Reported measurements

[experimental] Zr (P63/mmc, α, for Ni, along c, 1123 K): diffusion coefficient = 6e-06 cm²/s
[experimental] AgBr (for Li, 573 K): diffusion coefficient = 7.6e-08 cm²/s
[experimental] Cu (fcc, for Cu, 1273 K): diffusion coefficient = 2e-09 cm²/s
[experimental] Cu1.95Se (interdiffusion against Cu1.95Ag0.05Se, for Ag, 471 K): diffusion coefficient = 1.3e-06 cm²/s
[experimental] Mg (for La, 813 K): diffusion coefficient = 5.9e-09 cm²/s
[experimental] Pb (initial concentration 2 at% Tl, for Tl, 493 K): diffusion coefficient = 2.8e-11 cm²/s
[experimental] Fe (Fm-3m, austenite, 0.22 wt% C in austenite, for C, 1273 K): diffusion coefficient = 2.7e-07 cm²/s
[experimental] Fe (about 22 at% Ni, for Ni, 1473 K): diffusion coefficient = 9e-11 cm²/s
[experimental] SrTiO3 (chemical diffusion coefficient of oxygen vacancies, nominally undoped, acceptors 1.1e18 cm-3, for O, 1273 K): diffusion coefficient = 0.00015 cm²/s
[experimental] CoO (for Co, 1273 K): diffusion coefficient = 1e-09 cm²/s
[experimental] CdS (approximate, for Na, 1073 K): diffusion coefficient = 3e-07 cm²/s
[experimental] Ag0.9738Sn0.0262 (polycrystal, for Ag, 989 K): diffusion coefficient = 1.46e-10 cm²/s
[experimental] AgBr (for Ag, 573 K): diffusion coefficient = 1.02e-07 cm²/s
[experimental] Pb (for Pb, 597 K): diffusion coefficient = 5.5e-10 cm²/s
[experimental] GaN (Mg+N implanted, 1000 C pre-anneal then gyrotron, 100 nm below Matano plane, for Mg, 1773 K): diffusion coefficient = 6.9e-13 cm²/s
[experimental] CoO (chemical diffusion coefficient, Cr-doped x=3.86e-3, in air, for Co, 1273 K): diffusion coefficient = 1.13e-06 cm²/s
[experimental] Co1.21Fe1.79O4 (self-diffusion, depends on oxygen pressure, for Fe, 1353 K): diffusion coefficient = 3.5e-12 cm²/s
[experimental] Ag (initial concentration 2 at% Cd, for Cd, 1168 K): diffusion coefficient = 1.3e-08 cm²/s
[experimental] LaY2Ni9 (AB3 type, hydride electrode, for H): diffusion coefficient = 1.02e-11 cm²/s
[experimental] Li13Si4 (chemical diffusion coefficient (not self-diffusion), maximum within phase's composition range, for Li, 688 K): diffusion coefficient = 9.3e-05 cm²/s
[experimental] Ni0.8Fe0.2O (wüstite, in air, for Fe, 1593 K): diffusion coefficient = 1.5e-08 cm²/s
[experimental] Mg (for Mg, 900 K): diffusion coefficient = 2.1e-08 cm²/s
[experimental] FeO (self-diffusion, metal-deficient Fe1-yO, for Fe, 1073 K): diffusion coefficient = 1.3e-08 cm²/s
[experimental] Si (for Ga, 1433 K): diffusion coefficient = 1.6e-12 cm²/s
[experimental] Al (for Si, 773 K): diffusion coefficient = 9.85e-10 cm²/s
[experimental] Pt (14.9 at% Ni initial concentration, for Ni, 1316 K): diffusion coefficient = 5.2e-11 cm²/s
[experimental] Si (interstitial diffusion, approximate, for Au, 1273 K): diffusion coefficient = 9e-06 cm²/s
[experimental] Ta (α, tritium, for T, 298 K): diffusion coefficient = 5e-07 cm²/s
[experimental] Ge (for Li, 1073 K): diffusion coefficient = 1.9e-05 cm²/s
[experimental] Cr0.088Ni0.40Co0.51 (fcc, main ternary interdiffusion coefficient, Co solvent-fixed frame, for Cr, 1573 K): diffusion coefficient = 1.09e-09 cm²/s
[experimental] ZnO (ceramic, sintered pellet, for Zn, 1273 K): diffusion coefficient = 4e-11 cm²/s
[experimental] Si (for Ga, 1373 K): diffusion coefficient = 7e-13 cm²/s